Measured properties

YBa2Cu3O7 (film, epitaxial c-oriented on LaAlO3, in the basal plane, 100 K) was studied experimentally, and its resistivity equals 160 μΩ cm.

Ag (hard-drawn, 293 K) was studied experimentally, and its resistivity equals 1.8 μΩ cm.

As measured, Ca (Fm-3m, fcc, 298 K) is found to have a resistivity of 3.5 μΩ cm.

As measured, Ni0.966Al0.034 (annealed, 298 K) is found to have a resistivity of 18 μΩ cm.

Al71Pd20Re9 (icosahedral quasicrystal, electrical conductivity, 298 K) was studied experimentally, and its resistivity equals 2220 μΩ cm.

Cu (film, DC, electrodeposited thin film on quartz) was studied experimentally, and its resistivity equals 1.9 μΩ cm.

As measured, HfB2 (293 K) is found to have a resistivity of 16 μΩ cm.

Fe0.737Si0.164Al0.099 (9.5 wt% Si, 5.5 wt% Al, 298 K) was studied experimentally, and its resistivity equals 81 μΩ cm.

As measured, Ta (1300 K) is found to have a resistivity of 55 μΩ cm.

As measured, Rh (293 K) is found to have a resistivity of 4.8 μΩ cm.

TiC was studied experimentally, and its resistivity equals 53 μΩ cm.

As measured, Nb0.98Ta0.02 (annealed, 293 K) is found to have a resistivity of 17 μΩ cm.

Ca (293 K) was studied experimentally, and its resistivity equals 3.4 μΩ cm.

As measured, Pd0.4725Cu0.5275 is found to have a resistivity of 35 μΩ cm.

As measured, Co (hexagonal, in the basal plane, 298 K) is found to have a resistivity of 5.5 μΩ cm.

As measured, Rh (near room temperature, 298 K) is found to have a resistivity of 4.5 μΩ cm.